Laboratory data

EuC2 (298 K) by measurement -> formation enthalpy -67 kJ/mol
H4SiO4 (298 K) by measurement -> formation enthalpy -1480 kJ/mol
CuI (298 K) by measurement -> formation enthalpy -68 kJ/mol
TaC0.826 (298 K) by measurement -> formation enthalpy -124 kJ/mol
Ga2Te3 (298 K) by measurement -> formation enthalpy -193 kJ/mol
VC (Fm-3m, NaCl type) by measurement -> formation enthalpy -103 kJ/mol
ReSi by measurement -> formation enthalpy -53 kJ/mol
CaF2 (fluorite, 298.15 K) by measurement -> formation enthalpy -1220 kJ/mol
Nd2O3 (α, 298 K) by measurement -> formation enthalpy -1810 kJ/mol
CoS (298 K) by measurement -> formation enthalpy -83 kJ/mol
La2Se3 by measurement -> formation enthalpy -934 kJ/mol
SiO2 (C2/c, coesite, 298 K) by measurement -> formation enthalpy -906 kJ/mol
CoCO3 by measurement -> formation enthalpy -723 kJ/mol
Ca3Al2O6 (298.15 K) by measurement -> formation enthalpy -3590 kJ/mol
PbO(H2O) (298.15 K) by measurement -> formation enthalpy -514 kJ/mol
H1.68MoO3 (298 K) by measurement -> formation enthalpy -819 kJ/mol